In the laboratory, RhP3 (Im-3, skutterudite, metallic, grown from tin flux, 77 K) shows a resistivity of 49 μΩ cm.
According to lab measurements, Na (Im-3m, bcc, 273 K) has a resistivity of 4.35 μΩ cm.
According to lab measurements, Au (film, electrodeposited from acid cyanide bath) has a resistivity of 2.29 μΩ cm.
In the laboratory, Cu3Au (Pm-3m, ordered L1_2, phonon part only, residual resistivity subtracted, 298 K) shows a resistivity of 2.9 μΩ cm.
According to lab measurements, Cd (573 K) has a resistivity of 18 μΩ cm.
According to lab measurements, Cs (273.15 K) has a resistivity of 18.75 μΩ cm.
According to lab measurements, YBa2Cu4O8 (in the basal plane, 100 K) has a resistivity of 20 μΩ cm.
In the laboratory, Ni (electrical conductivity, 273 K) shows a resistivity of 6.25 μΩ cm.
According to lab measurements, TiNi (austenite (parent phase), near-equiatomic alloy, approximate value) has a resistivity of 100 μΩ cm.
In the laboratory, Cu (polycrystal, soft copper wire) shows a resistivity of 1.72 μΩ cm.
In the laboratory, Cu0.7Zn0.3 (brass, 30 Zn 70 Cu, 90 K) shows a resistivity of 5 μΩ cm.
In the laboratory, Ag (bulk value) shows a resistivity of 1.6 μΩ cm.
According to lab measurements, Ti (approximate, 293 K) has a resistivity of 47 μΩ cm.
According to lab measurements, Fe0.311Ni0.689 (30 wt% Fe, 300 K) has a resistivity of 17.7 μΩ cm.
According to lab measurements, Mo (1273 K) has a resistivity of 31 μΩ cm.
According to lab measurements, Y (P63/mmc, hcp, in the basal plane, 300 K) has a resistivity of 71.6 μΩ cm.